Experimental results

composition, source, core-level binding energy [eV]
"BiFeO3 (film, 2p3/2, approximate, for Fe, 298 K)", measured, 710.1
"KBr (3s, charging-corrected, relative to vacuum, for K)", measured, 37.8
"Bi2O3 (1s, for O)", measured, 529.8
"PbWO4 (4f7/2, for Pb)", measured, 138.7
"SrCO3 (powder, 3d5/2, for Sr)", measured, 133.4
"PbCO3 (Pnma, cerussite, 1s, carbonate component, untreated mineral, for C)", measured, 290
"K3Mn(CN)6 (2p3/2, for Mn)", measured, 641.7
"SrTiO3 (Pm-3m, polycrystal, cubic perovskite, O 1s, main fitted peak, before Ar+ etching, for O, 298 K)", measured, 529.27
"TeO2 (3d5/2, for Te)", measured, 576.1
"Sn (4p, for Sn)", measured, 89
"BaCO3 (film, 1s, for C)", measured, 290
"RbF (3p3/2, for Rb)", measured, 237
"ZrO2 (Zr 3d5/2, for Zr)", measured, 182
"PdCl2 (3d5/2, referenced to C 1s 285.0 eV, for Pd)", measured, 338.1
"W (5p3/2, for W)", measured, 36.8
"LaH2.2 (5p3/2, for La)", measured, 17.6